compound	unit cell (measured)
Na (Im-3m, bcc, 298 K)	a = 4.3 Å
CaSO4(H2O)2 (gypsum, equal to 2d of 020 planes)	b = 15.185 Å
Ca5Nb5O17	a = 7.749 Å, b = 5.493 Å
NH4CdCl3	a = 9.017 Å, b = 14.911 Å, c = 3.99 Å
BaCrO3 (P63/mmc, 6H)	a = 5.627 Å, c = 13.69 Å
AmO2 (cubic)	a = 5.374 Å
AgAuTe4 (sylvanite, P2/n setting)	c = 8.83 Å
Cu2CdSiS4 (low-temperature, orthorhombic)	b = 6.48 Å
Ta4AlC3 (α, 413 MAX phase)	a = 3.11 Å, c = 24.1 Å
Cu3(OH)2(CO3)2 (azurite)	a = 5.008 Å, b = 5.844 Å, c = 10.336 Å
Cu6Hg3Sb4S12 (gruzdevite)	a = 13.9 Å, c = 9.432 Å
CuBiMg (cubic)	a = 6.269 Å